{"formula": "BaSnS2 (monoclinic)", "source": "measured", "monoclinic angle β [°]": 97.041}
{"formula": "Cd4SiSe6 (α, monoclinic)", "source": "measured", "monoclinic angle β [°]": 110.06}
{"formula": "ZnSO4(H2O)4 (boyleite)", "source": "measured", "monoclinic angle β [°]": 90.3}
{"formula": "PbZr0.52Ti0.48O3 (ceramic, monoclinic)", "source": "measured", "monoclinic angle β [°]": 90.5}
{"formula": "Sr3TiSi4O12(OH)(H2O)2 (monoclinic)", "source": "measured", "monoclinic angle β [°]": 100.9}
{"formula": "Ba(OH)2 (monoclinic)", "source": "measured", "monoclinic angle β [°]": 95.82}
{"formula": "KMg3FeSi3O10F2 (trioctahedral mica, idealized formula)", "source": "measured", "monoclinic angle β [°]": 99.98}
{"formula": "Na2Fe3Al2Si8O22(OH)2 (ferro-glaucophane, 298 K)", "source": "measured", "monoclinic angle β [°]": 103.6}
{"formula": "Rb4P4O12Te(OH)6(H2O)2", "source": "measured", "monoclinic angle β [°]": 99.16}
{"formula": "Ho3F(Si3O10) (fluorthalenite type)", "source": "measured", "monoclinic angle β [°]": 97.238}
{"formula": "LaMo5O8 (powder)", "source": "measured", "monoclinic angle β [°]": 109.05}
{"formula": "MnTm4S7 (monoclinic, Y5S7 type)", "source": "measured", "monoclinic angle β [°]": 105.4}
{"formula": "TlPb14As17S40 (buynite, monoclinic)", "source": "measured", "monoclinic angle β [°]": 90.626}
{"formula": "Eu3Ga2", "source": "measured", "monoclinic angle β [°]": 108.59}
{"formula": "CaAl4O7 (monoclinic)", "source": "measured", "monoclinic angle β [°]": 106.8}
{"formula": "Na9La(Ge2Se6)2 (monoclinic)", "source": "measured", "monoclinic angle β [°]": 107.11}